Measured properties

[measured] GaSb (F-43m, zincblende, low (cryogenic) temperature): band gap = 0.81 eV
[measured] GaAs (from Varshni fit, 300 K): band gap = 1.42 eV
[measured] AgGaS2: band gap = 2.55 eV
[measured] CsMgI3 (P63/mmc, CsNiCl3 type, approximate value): band gap = 4.8 eV
[measured] AlP (zincblende, indirect, 298 K): band gap = 2.45 eV
[measured] Al0.3Ga0.7As (direct, 298 K): band gap = 1.8 eV
[measured] Ba7Sn3S13 (orthorhombic): band gap = 3.0 eV
[measured] AlN (film, sputtered film): band gap = 6.2 eV
[measured] ZnTe (F-43m, zincblende, direct, 4 K): band gap = 2.39 eV
[measured] ZnGeN2 (film, 298 K): band gap = 3.3 eV
[measured] V2O5 (n-type, bulk oxide): band gap = 2.17 eV
[measured] Si (Fd-3m, type II clathrate Si136, essentially guest-free): band gap = 1.9 eV
[measured] BaTiO3 (polycrystal, thermal gap extrapolated to 0 K from high-temperature redox enthalpies, high-temperature equilibrium conductivity): band gap = 3.41 eV
[measured] Se (amorphous, film, 300 K): band gap = 2.1 eV
[measured] ZnTe (F-43m, zinc blende, direct, approximate): band gap = 2.26 eV
[measured] Mg2Si (Fm-3m, antifluorite, indirect, extrapolated to 0 K, electrical measurements, 0 K): band gap = 0.78 eV
[measured] ZnGeP2: band gap = 1.99 eV
[measured] Ca0.5La0.5TaO1.5N1.5 (perovskite): band gap = 2.2 eV
[measured] InSb (low-temperature (0 K) value, listed with Varshni parameters): band gap = 0.23 eV
[measured] ZnS (α (hexagonal), direct): band gap = 3.8 eV
[measured] InAs (F-43m, zincblende): band gap = 0.37 eV
[measured] CdSe (zincblende): band gap = 1.67 eV
[measured] Pr0.7Ca0.3MnO3 (insulating low-temperature ground state): band gap = 0.3 eV
[measured] In0.82Ga0.18As0.41P0.59 (film, direct, n-type epitaxial layer, optical absorption, 300 K): band gap = 1.06 eV